Reported measurements

| composition | hole mass [m_e], experimental |
|---|---|
| PbTe (density-of-states, at band edge, 77 K) | 0.13 |
| CdTe (F-43m, sphalerite, along [100], heavy holes) | 0.72 |
| PbS (1e+19 carriers per cm³, density-of-states, per valley (4 valleys), p-type, 300 K) | 0.18 |
| GaAs (density-of-states, heavy and light bands combined) | 0.52 |
| Ga0.6In0.4Sb (polycrystal, 300 K) | 0.35 |
| GaSb (light holes, 300 K) | 0.056 |
| CdSe (second valence band (upper Gamma7), in the basal plane) | 0.9 |
| Si (density-of-states) | 1.1 |
| Si | 0.4 |
| GaN (P63mc, wurtzite, A valence band, in the basal plane) | 0.35 |
| Si (average over warped band, light holes) | 0.16 |
| Mg2Ge (Fm-3m, antifluorite) | 0.31 |
| InAs (F-43m, zincblende, bulk, light holes, 80 to 298 K) | 0.024 |
| CuBr (from emission band temperature shift) | 1.4 |
| GaP (300 K) | 0.67 |
| InAs (F-43m, zinc blende, light holes, 300 K) | 0.025 |
| ZnSnAs2 (5 to 200 K) | 0.35 |
| Cd0.20Hg0.80Te | 0.45 |
| Mg2Si | 2 |
| CdSe (P63mc, wurtzite, density-of-states, valence band v1) | 0.63 |
| InSb (F-43m, zincblende, heavy holes, 4.2 K) | 0.41 |
| Ge (density-of-states, 4 K) | 0.39 |
| Si (density-of-states, heavy holes) | 0.52 |
| PbTe (single valley, L-point maximum, longitudinal, 298 K) | 0.27 |
| InP (p-type, <111> direction, light holes) | 0.12 |
| CdS (hexagonal (C6v), A band, in the basal plane) | 0.7 |
| PbS (low temperature, transverse) | 0.1 |
| PbTe (Fm-3m, rock-salt, band edge, L point, longitudinal) | 0.31 |
| HgSe | 0.31 |
| ZnO (P63mc, wurtzite, C valence band, in the basal plane) | 0.55 |
| GaAs (density-of-states) | 0.51 |
| CuGe2P3 (optical effective mass, p-type) | 0.56 |